## InN (P63mc, wurtzite, infrared, 300 K)
Measured results
refractive index: 2.9

## Al(OH)3 (P21/c, at 589 nm, gibbsite, least principal value)
Measured results
refractive index: 1.568

## RuN5H16O3Cl3 (at 589 nm, middle principal value)
Measured results
refractive index: 1.6548

## La(NO3)3(H2O)6 (at 589 nm, middle principal value)
Measured results
refractive index: 1.584